## KI (129I, relative to CuI, for I)
Measured results
isomer shift: -0.04 mm/s

## LaCoO3 (relative to Fe; high-spin Fe3+ line, 57Co-doped sample as source, for Fe, 300 K)
Measured results
isomer shift: 0.68 mm/s

## Fe3O4 (magnetite, relative to α-Fe, tetrahedral A site, magnetite in rust layer, for Fe)
Measured results
isomer shift: 0.27 mm/s

## Ba0.15La0.85CoO3 (relative to Fe metal; low-energy line, low-spin trivalent and tetravalent sites, for Fe, 719 K)
Measured results
isomer shift: -0.07 mm/s

## NiF2 (61Ni, relative to 15% Cr/Ni alloy, for Ni, 80 K)
Measured results
isomer shift: 0.13 mm/s

## (NH4)2OsCl6 (189Os 36.2 keV transition, relative to 189Ir metal source, for Os)
Measured results
isomer shift: 1 mm/s

## Mg2.2Fe2.3Mn0.1Si2.9Al2.4(OH)7.9O10 (chlorite, relative to Fe; octahedral Fe2+, area fraction 0.21, for Fe, 298 K)
Measured results
isomer shift: 1.2 mm/s

## Fe3O4 (magnetite, relative to alpha-Fe, tetrahedral A site, for Fe, 298 K)
Measured results
isomer shift: 0.28 mm/s

## SbSBr (against CaSnO3 (121Sn source), for Sb, 77 K)
Measured results
isomer shift: -15 mm/s

## CaSnCl6(H2O)6 (relative to SnO2, for Sn)
Measured results
isomer shift: 0.46 mm/s

## Be3Al2Si6O18 (P6/mcc, powder, beryl (emerald), against alpha-Fe; dilute Fe2+ impurity at Al site, natural Bahia emerald, for Fe, 77 K)
Measured results
isomer shift: 1.2 mm/s

## AuHo (against Pt source; phase with quadrupole splitting, for Au, 4.2 K)
Measured results
isomer shift: 7.5 mm/s

## Rb2FeO4 (relative to alpha-Fe, for Fe, 77 K)
Measured results
isomer shift: -0.81 mm/s

## Sm2Fe17N2.6 (9d site, relative to room-temperature alpha-iron, for Fe, 85 K)
Measured results
isomer shift: 0.045 mm/s

## FeSn1.95Sb0.05 (relative to SnO2, for Sn, 300 K)
Measured results
isomer shift: 2.2 mm/s

## Cr0.3Co0.2Zn0.5Fe2O4 (Fd-3m, spinel, against metallic iron, tetrahedral A site, for Fe, 298 K)
Measured results
isomer shift: 0.16 mm/s